Values from experiment

In the laboratory, SiO2 (at 546.1 nm, 300 K) shows a refractive index of 1.546.

According to lab measurements, YVO4 (in the basal plane) has a refractive index of 1.9447.

According to lab measurements, SiO2 (amorphous, film, at 436 nm) has a refractive index of 1.46.

According to lab measurements, Al2O3 (at 5000 nm, sapphire, 298 K) has a refractive index of 1.6239.

In the laboratory, Ag (film, at 400 nm, thick annealed film) shows a refractive index of 0.075.

In the laboratory, Pb5(PO4)3Cl (at 589 nm, pyromorphite, single value) shows a refractive index of 2.06.

In the laboratory, H2KFe(PO4)2(H2O)1 (at 589 nm, greatest principal value) shows a refractive index of 1.63.

In the laboratory, Y2(SO4)3(H2O)8 (at 589 nm, least principal value) shows a refractive index of 1.5433.

According to lab measurements, KLiFeAl(OH)2Si3AlO10 (at 589 nm, zinnwaldite, middle principal value) has a refractive index of 1.58.

According to lab measurements, Al9HSi4Fe2O24 (C2/m, at 589 nm, staurolite, greatest principal value) has a refractive index of 1.753.

According to lab measurements, NaSiAlO4 (at 589 nm, nepheline, in the basal plane) has a refractive index of 1.537.

In the laboratory, CdTe (at 619.9 nm) shows a refractive index of 2.99.

In the laboratory, InAs (at 299792 nm, at 1 THz) shows a refractive index of 3.78.

In the laboratory, Na2B4O7(H2O)10 (at 589 nm, borax) shows a refractive index of 1.475.

In the laboratory, SiO2 (polycrystal, at 589 nm, quartz, aggregate mean) shows a refractive index of 1.54.

According to lab measurements, CuSO4(H2O)5 (at 589 nm, chalcanthite, greatest principal value) has a refractive index of 1.543.

In the laboratory, (NH4)3ZnCl5 (at 589 nm, middle principal value) shows a refractive index of 1.538.

According to lab measurements, Y2(SO4)3(H2O)8 (at 589 nm, monoclinic, greatest principal value) has a refractive index of 1.5755.

In the laboratory, SiO2 (α-cristobalite, single value) shows a refractive index of 1.484.

In the laboratory, K3Li2Nb5O15 (at 450 nm, in the basal plane, 303 K) shows a refractive index of 2.4049.

According to lab measurements, Si (at 500 nm) has a refractive index of 4.29.

According to lab measurements, SiO2 (at 486.1 nm, quartz, relative to air, in the basal plane, 298 K) has a refractive index of 1.5496.

In the laboratory, NaBePO4 (at 589 nm, beryllonite, middle principal value) shows a refractive index of 1.56.

According to lab measurements, Ca4Mn6As4O16(OH)8(H2O)18 (at 589 nm, wallkilldellite) has a refractive index of 1.728.

In the laboratory, LiTaO3 (R3c, at 633 nm, near-stoichiometric, along c) shows a refractive index of 2.174.

In the laboratory, PbFe3(PO4)(SO4)(OH)6 (at 589 nm, corkite, mean index, natural crystal from Utah) shows a refractive index of 1.93.

In the laboratory, HgS (at 2000 nm, rhombohedral, along c, 298 K) shows a refractive index of 2.8776.

According to lab measurements, CdS (hexagonal, anisotropic crystal) has a refractive index of 2.52.

In the laboratory, Ca0.2Fe1.8Si2O6 (at 589 nm, clinopyroxene, greatest principal value) shows a refractive index of 1.784.

In the laboratory, Fe2(OH)2(SO4)2(H2O)7 (P-1, at 589 nm, hohmannite, middle principal value) shows a refractive index of 1.643.

According to lab measurements, Mg3(AsO4)2(H2O)8 (at 589 nm, middle principal value) has a refractive index of 1.571.

In the laboratory, Mg2Al4Si5O18 (at 589 nm, β-cordierite (orthorhombic), Fe-free, least principal value) shows a refractive index of 1.537.